SiC (F-43m, β, CVD material, approximate value) by measurement -> linear thermal expansion coefficient 2.2 10⁻⁶/K
Al (polycrystal, cast, 99% Al) by measurement -> linear thermal expansion coefficient 23 10⁻⁶/K
Zn (commercial purity, typical) by measurement -> linear thermal expansion coefficient 32.4 10⁻⁶/K
GdBaCoFeO5 (P4/mmm, ceramic, in air, mean over linear region between room temperature and 900 C, oxygen content nominal) by measurement -> linear thermal expansion coefficient 17.2 10⁻⁶/K
AlN (ceramic, substrate material) by measurement -> linear thermal expansion coefficient 4 10⁻⁶/K
Cr3C2 (300 to 873 K) by measurement -> linear thermal expansion coefficient 8 10⁻⁶/K
Be (293 to 973 K) by measurement -> linear thermal expansion coefficient 16.8 10⁻⁶/K
Na by measurement -> linear thermal expansion coefficient 71.1 10⁻⁶/K
GeO2 (amorphous, mean coefficient) by measurement -> linear thermal expansion coefficient 7.7 10⁻⁶/K
Rh (electrodeposit) by measurement -> linear thermal expansion coefficient 8.5 10⁻⁶/K
WC (P-6m2, WC type) by measurement -> linear thermal expansion coefficient 3.84 10⁻⁶/K
Si3N4 (α, whisker) by measurement -> linear thermal expansion coefficient 2.5 10⁻⁶/K
Pu (γ, along b, 483 to 583 K) by measurement -> linear thermal expansion coefficient 39.5 10⁻⁶/K
La0.8Pb0.2FeO3 (in air, oxygen-deficient (O3-delta), 1073 to 1273 K) by measurement -> linear thermal expansion coefficient 10.4 10⁻⁶/K
SiC (P63mc, 6H, 573 to 773 K) by measurement -> linear thermal expansion coefficient 4.2 10⁻⁶/K
Gd3Sc2Ga3O12 (Nd,Cr-codoped laser crystal) by measurement -> linear thermal expansion coefficient 7.4 10⁻⁶/K
Dy2O3 (Ia-3, C-type rare earth, approximate common value for several sesquioxides, 298 to 933 K) by measurement -> linear thermal expansion coefficient 8.1 10⁻⁶/K
U (α, along c, 500 K) by measurement -> linear thermal expansion coefficient 26 10⁻⁶/K
LaB4 (along a) by measurement -> linear thermal expansion coefficient 7.17 10⁻⁶/K
Sc2(WO4)3 (film, orthorhombic, average linear, pulsed-laser-deposited film, crystallised by annealing, 298 to 873 K) by measurement -> linear thermal expansion coefficient -3 10⁻⁶/K
PbTiO3 (298 to 623 K) by measurement -> linear thermal expansion coefficient -4.5 10⁻⁶/K
V2AsC (211 MAX phase, along c) by measurement -> linear thermal expansion coefficient 14 10⁻⁶/K
Si ((111) substrate) by measurement -> linear thermal expansion coefficient 2.6 10⁻⁶/K
Al (polycrystal, commercial purity (1100), 293 to 373 K) by measurement -> linear thermal expansion coefficient 23.6 10⁻⁶/K
TiC (298 to 1523 K) by measurement -> linear thermal expansion coefficient 9.32 10⁻⁶/K
V (Im-3m, bcc, 286 to 1173 K) by measurement -> linear thermal expansion coefficient 10.4 10⁻⁶/K
UO2 (Fm-3m, fluorite, 298 to 1273 K) by measurement -> linear thermal expansion coefficient 9.87 10⁻⁶/K
HfC (ceramic) by measurement -> linear thermal expansion coefficient 6.8 10⁻⁶/K
KCl (Fm-3m, NaCl structure, 300 K) by measurement -> linear thermal expansion coefficient 35 10⁻⁶/K
Al (99.99% purity, 293 to 373 K) by measurement -> linear thermal expansion coefficient 23.86 10⁻⁶/K
MgAg (293 K) by measurement -> linear thermal expansion coefficient 21 10⁻⁶/K
NbC (293 to 2273 K) by measurement -> linear thermal expansion coefficient 7.57 10⁻⁶/K